Laboratory data

| compound | refractive index, measured |
|---|---|
| LaF3 (at 253.65 nm, hexagonal, along c) | 1.6487 |